Reported measurements

| compound | electron mobility [cm²/(V s)], experimental |
|---|---|
| InP (low field, 450 K) | 3000 |
| ZnO (film, 3e+20 carriers per cm³, Al-doped film on quartz, Hall, 298 K) | 20 |
| GaP (F-43m, film, zincblende, LPE-grown layer, maximum mobility, Hall, 298 K) | 160 |
| BaSi2 (film, 5e+15 carriers per cm³, 250 nm epitaxial film on Si(111), a axis normal to surface, 200 nm grains, Hall, 300 K) | 816 |